Measured properties

Task: give the experimental result for BeMg3Al8O16 (at 589 nm, taaffeite).
Answer: birefringence 0.005

Task: give the experimental result for TiO2 (I41/amd, at 589 nm, anatase, 298 K).
Answer: birefringence 0.0732

Q: What birefringence has been measured for CuSiO3(H2O) (R-3, at 589 nm, dioptase)?
A: 0.053.

Task: give the experimental result for Rb2Mg(SeO4)2(H2O)6 (at 589 nm, monoclinic Tutton's salt).
Answer: birefringence 0.0124

Q: What birefringence has been measured for MgSO4(H2O) (kieserite, n_gamma - n_alpha, no detectable change up to about 40 deg below decomposition)?
A: 0.064.

Q: What birefringence has been measured for Fe2O3 (R-3c, at 589 nm, hematite)?
A: 0.28.

Q: What birefringence has been measured for Mg(OH)2 (P-3m1, at 589 nm, brucite)?
A: 0.02.

Q: What birefringence has been measured for Al(OH)3 (P21/c, at 589 nm, gibbsite)?
A: 0.02.

Q: What birefringence has been measured for KAl2(AlSi3O10)(OH)2 (at 589 nm, muscovite)?
A: 0.035.

Task: give the experimental result for PbO.
Answer: birefringence 0.13

Q: What birefringence has been measured for WO3 (maximum birefringence, 298 K)?
A: 0.42.

Q: What birefringence has been measured for NaAlAsO4F (at 589 nm, durangite)?
A: 0.05.

Q: What birefringence has been measured for KMgCl3(H2O)6 (at 589 nm, carnallite)?
A: 0.028.

Q: What birefringence has been measured for KAlSi3O8 (microcline, average value for the natural mineral)?
A: 0.007.

Task: give the experimental result for Be3Al2Si6O18 (beryl, synthetic emerald).
Answer: birefringence 0.003

Task: give the experimental result for K2MnF4 (at 632.8 nm, 300 K).
Answer: birefringence 0.0042